Q: What density has been measured for AgCNO (fulminate)?
A: 4.1 g/cm³.

Task: give the experimental result for ThO2.
Answer: density 10 g/cm³

Task: give the experimental result for KH2PO4 (powder, tetragonal, 299 K).
Answer: density 2.3 g/cm³

Q: What density has been measured for CdCl2 (given as relative density)?
A: 4 g/cm³.

Q: What density has been measured for Yb?
A: 7 g/cm³.

Task: give the experimental result for Na2B4O7(H2O)10 (borax, listed as specific gravity).
Answer: density 1.7 g/cm³

Task: give the experimental result for InAs.
Answer: density 5.7 g/cm³

Task: give the experimental result for Cs2LiYBr6 (Fm-3m, elpasolite, Ce-doped).
Answer: density 4.2 g/cm³

Task: give the experimental result for LiY3GeS7 (hexagonal, X-ray density).
Answer: density 4 g/cm³

Task: give the experimental result for (NH4)3ZnCl5 (orthorhombic).
Answer: density 1.8 g/cm³

Task: give the experimental result for CuSe (P63/mmc, hexagonal).
Answer: density 6 g/cm³

Q: What density has been measured for Zn2Mn4O8(H2O) (hydrohetaerolite)?
A: 4.6 g/cm³.